When Tl (P63/mmc, hcp) is measured, the cohesive energy is 180.87 kJ/mol. When CaF2 (atomization energy of the solid, per formula unit) is measured, the cohesive energy is 1549 kJ/mol. When Eu (atomisation enthalpy at 298 K from standard-state element, 298 K) is measured, the cohesive energy is 177.4 kJ/mol. Researchers measured Mo (atomisation enthalpy at 298.15 K, 298.15 K) and found that its cohesive energy is 658 kJ/mol. When Pa (sublimation enthalpy at 298 K, 298 K) is measured, the cohesive energy is 563 kJ/mol. When Sb (standard enthalpy of atomisation from the element's standard state, not 0 K energy) is measured, the cohesive energy is 265 kJ/mol. Researchers measured Si (atomisation enthalpy at 298 K from standard-state element, 298 K) and found that its cohesive energy is 450 kJ/mol. Researchers measured V (Im-3m, bcc, heat of atomization at 298 K, 298 K) and found that its cohesive energy is 504 kJ/mol. When U (atomisation enthalpy at 298 K, 298 K) is measured, the cohesive energy is 535.6 kJ/mol. When La (enthalpy of atomization) is measured, the cohesive energy is 427 kJ/mol. When Lu (hcp, atomization enthalpy at 298.15 K, not 0 K, 298.15 K) is measured, the cohesive energy is 428 kJ/mol. Researchers measured Lu (enthalpy of sublimation) and found that its cohesive energy is 427.6 kJ/mol.